{"formula": "Al1.998Cr0.002O3 (α, for Cr)", "source": "experimental", "effective paramagnetic moment [μB]": 3.9}
{"formula": "K2CuF4 (from Curie-Weiss law, for Cu)", "source": "experimental", "effective paramagnetic moment [μB]": 2}
{"formula": "Ni2MnIn (Fm-3m, L2_1, per formula unit, one Mn, for Mn)", "source": "experimental", "effective paramagnetic moment [μB]": 5.1}
{"formula": "UPd2Al3 (high-temperature Curie-Weiss fit, for U)", "source": "experimental", "effective paramagnetic moment [μB]": 3.2}
{"formula": "VTe (for V)", "source": "experimental", "effective paramagnetic moment [μB]": 1.7}
{"formula": "Ho3Co11B4 (Co contribution, for Co)", "source": "experimental", "effective paramagnetic moment [μB]": 2.5}
{"formula": "Cs3TbF7 (for Tb)", "source": "experimental", "effective paramagnetic moment [μB]": 7.4}
{"formula": "Eu0.75Ca0.25Fe2As2 (I4/mmm, ThCr2Si2 type, Curie-Weiss fit above SDW transition, 0.5 T, for Eu)", "source": "experimental", "effective paramagnetic moment [μB]": 6.8}
{"formula": "RbO2 (II, per O2- ion, Curie-Weiss fit, for O)", "source": "experimental", "effective paramagnetic moment [μB]": 2}
{"formula": "NdAlO3 (powder, Curie-Weiss fit above 550 K, for Nd)", "source": "experimental", "effective paramagnetic moment [μB]": 4.1}
{"formula": "Nd (apparent moment at ordinary temperatures, for Nd)", "source": "experimental", "effective paramagnetic moment [μB]": 3.3}
{"formula": "RbFeCl3 (fit above 85 K, for Fe, in the basal plane)", "source": "experimental", "effective paramagnetic moment [μB]": 5.8}